Researchers measured HBr (solid) and found that its heat of fusion is 0.62 kcal/mol.
Researchers measured BaCl2 and found that its heat of fusion is 4 kcal/mol.